Ga (ideal, residual resistivity subtracted, 250 K) | measured | resistivity 12.3 μΩ cm
Ir (residual resistivity subtracted, 700 K) | measured | resistivity 13.9 μΩ cm
Ca (polycrystal, 78.2 K) | measured | resistivity 0.7 μΩ cm
Pt (bulk) | measured | resistivity 9.6 μΩ cm